Experimental results

Q: What diffusion coefficient has been measured for KBr (excess potassium as colour centres, not lattice self-diffusion, for K, 923 K)?
A: 0.00052 cm²/s.

Q: What diffusion coefficient has been measured for FeO (self-diffusion, for Fe, 1273 K)?
A: 9e-08 cm²/s.

Task: give the experimental result for La0.65Sr0.35MnO3 (tracer diffusion, oxygen-deficient (3-delta), for O, 1173 K).
Answer: diffusion coefficient 4e-14 cm²/s

Task: give the experimental result for Ti (Im-3m, β, for Ti, 1184.15 K).
Answer: diffusion coefficient 6.9e-10 cm²/s

Q: What diffusion coefficient has been measured for CoFe2O4 (self-diffusion, depends on oxygen pressure, for Co, 1353 K)?
A: 2.7e-11 cm²/s.

Task: give the experimental result for UO2 (effective, from in-pile release analysis, for Br, 1724 K).
Answer: diffusion coefficient 1.35e-11 cm²/s

Task: give the experimental result for U (anisotropic, for U, 913 K).
Answer: diffusion coefficient 1.8e-14 cm²/s

Q: What diffusion coefficient has been measured for Fe (Im-3m, α (bcc), for Mo, 1073 K)?
A: 7e-12 cm²/s.

Q: What diffusion coefficient has been measured for Na0.9962K0.0038 (polycrystal, for Na, 323 K)?
A: 2.39e-08 cm²/s.

Task: give the experimental result for Ag0.829Cd0.171 (partial (intrinsic) coefficient in concentration gradient, for Ag, 1073.5 K).
Answer: diffusion coefficient 2.77e-09 cm²/s

Q: What diffusion coefficient has been measured for SiO2 (amorphous, vitreous silica, for Ni, 1273 K)?
A: 1e-15 cm²/s.

Q: What diffusion coefficient has been measured for K0.0019Na0.9981 (polycrystal, for Na, 273 K)?
A: 1.54e-09 cm²/s.

Q: What diffusion coefficient has been measured for Cu (for Cu, 613.7 K)?
A: 1.63e-18 cm²/s.

Q: What diffusion coefficient has been measured for MoO3 (film, CVD at 150 C, precursor/O2 ratio 1/20, as deposited, for Li)?
A: 2.6e-12 cm²/s.

Task: give the experimental result for Al (for Ni, 698 K).
Answer: diffusion coefficient 5.2e-11 cm²/s

Task: give the experimental result for Fe2O3 (frozen-in disorder, for Rn, 600 K).
Answer: diffusion coefficient 5e-15 cm²/s

Q: What diffusion coefficient has been measured for Fe (γ, for C, 1223 K)?
A: 1.3e-07 cm²/s.

Q: What diffusion coefficient has been measured for Ag0.665Au0.134Pd0.204 (ternary interdiffusion coefficient, direct term, Ag as dependent component, for Pd, 1198 K)?
A: 6.86e-10 cm²/s.

Q: What diffusion coefficient has been measured for CdTe (interdiffusion, metal saturated, extrapolated to pure compound, for Se, 723 K)?
A: 4e-16 cm²/s.

Q: What diffusion coefficient has been measured for NiO (tracer, oxygen pressure 0.21 atm, for Ni, 1273 K)?
A: 5.5e-12 cm²/s.

Task: give the experimental result for LiNi0.33Mn0.33Co0.33O2 (layered, approximate, for Li, 298 K).
Answer: diffusion coefficient 3e-10 cm²/s

Task: give the experimental result for AgBr (0.6-1 mol% Cd, for Cd, 522 K).
Answer: diffusion coefficient 2.6e-08 cm²/s

Q: What diffusion coefficient has been measured for Fe0.88Zn0.12 (Im-3m, α, chemical interdiffusion coefficient, for Zn, 1000 K)?
A: 5.85e-12 cm²/s.

Q: What diffusion coefficient has been measured for Pt (14.9 at% Ni initial concentration, for Ni, 1674 K)?
A: 1.5e-09 cm²/s.

Q: What diffusion coefficient has been measured for Fe (austenite, approximate value, carbon in austenite, for C, 1273 K)?
A: 4e-07 cm²/s.

Task: give the experimental result for Si (intrinsic diffusion, for P, 1173 K).
Answer: diffusion coefficient 6.7e-16 cm²/s

Q: What diffusion coefficient has been measured for (La0.75Sr0.25)0.95Cr0.5Mn0.5O3 (perovskite, tracer diffusion, for O, 1173 K)?
A: 1e-10 cm²/s.

Task: give the experimental result for CoSi2 (polycrystal, volume diffusion, bulk sample with grains over 1 mm, for B, 723 K).
Answer: diffusion coefficient 6e-17 cm²/s

Task: give the experimental result for Fe (α, for N, 973 K).
Answer: diffusion coefficient 4.4e-07 cm²/s

Q: What diffusion coefficient has been measured for Si (for Ir, 1429 K)?
A: 1e-06 cm²/s.

Q: What diffusion coefficient has been measured for Ge (for Li, 1210 K)?
A: 1.5e-05 cm²/s.

Q: What diffusion coefficient has been measured for La0.8Sr0.2CoO3 (perovskite, tracer, oxygen-nonstoichiometric O3-x, for O, 1173 K)?
A: 4e-08 cm²/s.